According to lab measurements, Li0.5Fe2.5O4 (along [100], 298 K) has a saturation magnetostriction of -28.7 10⁻⁶.
In the laboratory, Fe83Ga17 (polycrystal, <001>-textured rod, along rod axis, annealed and air cooled, no prestress) shows a saturation magnetostriction of 257 10⁻⁶.
In the laboratory, Co89Fe9B2 (Fm-3m, film, fcc, electroless film) shows a saturation magnetostriction of 5.4 10⁻⁶.
According to lab measurements, Ni0.5Zn0.5Fe2O4 has a saturation magnetostriction of -9 10⁻⁶.
In the laboratory, Mn0.95Fe2.05O4 (along [111], 298 K) shows a saturation magnetostriction of 5 10⁻⁶.
According to lab measurements, Er3Fe5O12 (Ia-3d, garnet, along [100], 298 K) has a saturation magnetostriction of 2 10⁻⁶.
According to lab measurements, Fe0.562Ni0.438 has a saturation magnetostriction of 25 10⁻⁶.
According to lab measurements, Ni (along [111], 298 K) has a saturation magnetostriction of -23 10⁻⁶.
In the laboratory, MnFe2O4 (along [100], 298 K) shows a saturation magnetostriction of -35 10⁻⁶.
In the laboratory, Fe3O4 (Fd-3m, spinel) shows a saturation magnetostriction of 41 10⁻⁶.
In the laboratory, Co0.5Mn0.5Fe2O4 (along [100], 300 K) shows a saturation magnetostriction of -230 10⁻⁶.
According to lab measurements, Fe83Ga17 (polycrystal, parallel minus perpendicular strain (3/2 lambda_s), textured rolled sheet, argon annealed 1080 C) has a saturation magnetostriction of 156.3 10⁻⁶.
In the laboratory, Fe81Ga19 (maximum saturation strain (approaches 3/2 lambda100), under 52 MPa compressive prestress, along [100]) shows a saturation magnetostriction of 320 10⁻⁶.
According to lab measurements, Tb0.6Dy0.4 (77 K) has a saturation magnetostriction of 6300 10⁻⁶.
According to lab measurements, Fe77B19Si4 (amorphous, film, as-deposited, rf sputtered on glass) has a saturation magnetostriction of 39.1 10⁻⁶.
According to lab measurements, Fe80P15Si5 (amorphous, melt-quenched ribbon, 298 K) has a saturation magnetostriction of 32 10⁻⁶.